formula, source, Pockels coefficient [pm/V]
"SiC (F-43m, at 633 nm, beta (cubic), r41, 298 K)", experimental, 2.7
"LiTaO3 (at 633 nm, r33, unclamped)", experimental, 30
GaAs (r41), experimental, 1.1
"LiNbO3 (r42, 298 K)", experimental, 28
"LiTaO3 (r13, clamped)", experimental, 8.5
"LiNbO3 (at 550 nm, r22, 300 K)", experimental, 3.4
"BaTiO3 (r13, 303 K)", experimental, 8
"HIO3 (at 633 nm, α, r52, unclamped)", experimental, 7
"GaAs (at 1064.2 nm, r41, unclamped, 298 K)", experimental, -1.2
"KTa0.62Nb0.38O3 (r13, unclamped)", experimental, -40
"CdS (P63mc, at 630 nm, wurtzite, r33, clamped, magnitude; sign opposite to r13)", experimental, 2.4
"NH4H2PO4 (tetragonal, r63)", experimental, 8.5
"CdTe (at 1000 nm, cubic (-43m), r41, unclamped)", experimental, -4.5
"RbTiOPO4 (at 632.8 nm, r13, unclamped, 298 K)", experimental, 11
"ZnO (at 600 nm, r13)", experimental, -1.4
"CdTe (F-43m, zincblende)", experimental, 6
NH4H2PO4 (component not stated; the one relevant to Pockels cells), experimental, 8.5
LiTaO3 (r33), experimental, 30
"BaTiO3 (at 546 nm, effective rc = r33-(n1/n3)^3 r13, unclamped)", experimental, 108
KNbO3 (r42), experimental, 380
"LiNbO3 (at 632.8 nm, r22, unclamped, at 1 kHz, Li/(Li+Nb) = 49.36%)", experimental, 6.5
"CdTe (F-43m, at 10600 nm, zinc blende, r41, 298 K)", experimental, 6.8
"ZnTe (F-43m, at 589 nm, zincblende, r41, unclamped)", experimental, 4.5
LiNbO3 (r51 = r42), experimental, 33